Ti3Si0.5Ge0.5C2 (312 MAX phase, lattice part, 298 K) by measurement -> thermal conductivity 1 W/(m K)
GdMgAl11O19 (magnetoplumbite, 1073 K) by measurement -> thermal conductivity 1.78 W/(m K)
GdCa4O(BO3)3 (along b, 293 K) by measurement -> thermal conductivity 1.32 W/(m K)
ZrC (Fm-3m, NaCl type, 298 K) by measurement -> thermal conductivity 20.5 W/(m K)
Cu (electrolytic tough pitch, 298 K) by measurement -> thermal conductivity 389 W/(m K)
Mo (200 K) by measurement -> thermal conductivity 141.4 W/(m K)
Na (Im-3m, bcc, 298 K) by measurement -> thermal conductivity 132 W/(m K)
Ge (800 K) by measurement -> thermal conductivity 19.8 W/(m K)
K2Bi8S13 (polycrystal, approximate, total) by measurement -> thermal conductivity 2.8 W/(m K)
Mg (smoothed by polynomial fit, 200 K) by measurement -> thermal conductivity 158.91 W/(m K)
LiF (typical value, depends on purity and specimen size, 0.6 K) by measurement -> thermal conductivity 2 W/(m K)
Pd (fcc, 291 K) by measurement -> thermal conductivity 70 W/(m K)